Experimental results

## Nb3Rh0.90Co0.10 (Pm-3n, Cr3Si type)
Experimental results
superconducting temperature: 1.9 K

## Bi1.08NbSe2.90 (ZFC-FC merging at 5 Oe, EDX composition)
Experimental results
superconducting temperature: 3 K

## V3Si (residual resistivity ratio 5)
Experimental results
superconducting temperature: 15.5 K

## Nb0.197Ti0.75Ta0.053
Experimental results
superconducting temperature: 7.1 K

## KFe2As2 (film, c-axis oriented film)
Experimental results
superconducting temperature: 3.7 K

## RbBi2 (Fd-3m, MgCu2 type)
Experimental results
superconducting temperature: 4.25 K

## Bi2Sr2CaCu2O8 (Bi2212, overdoped by high-pressure oxygen anneal, oxygen content nominal)
Experimental results
superconducting temperature: 55 K

## TlBa2Ca2Cu3O9 (1223, onset of resistivity drop)
Experimental results
superconducting temperature: 120 K

## Zr (crystalline)
Experimental results
superconducting temperature: 0.7 K

## CHf0.4Nb0.6 (Fm-3m, B1)
Experimental results
superconducting temperature: 5.6 K

## Nb3Al
Experimental results
superconducting temperature: 18.5 K

## YBa2Cu3O7 (film, epitaxial on LaAlO3)
Experimental results
superconducting temperature: 90.25 K